According to lab measurements, SrS (face-centred cubic) has a band gap of 4.3 eV.